For NbRu₃, the band gap is zero. The valence and conduction bands of RuAs₂ are separated by approximately 0.8 eV.